SiC (P63mc, (0001) face, 1e+16 carriers per cm³, 6H, as-deposited epitaxial Ti contact, with Ti, 298 K) | lab-measured | Schottky barrier for electrons 0.88 eV
Si (n-type, with Ir2Si3) | lab-measured | Schottky barrier for electrons 0.85 eV
Ge (n-type Ge, no interlayer, with Al) | lab-measured | Schottky barrier for electrons 0.58 eV
ZnSe (n-type, with Pb, 300 K) | lab-measured | Schottky barrier for electrons 1.16 eV